Measured properties

Y (P63/mmc, hcp, 300 K) was studied experimentally, and its elastic constant C44 equals 24 GPa.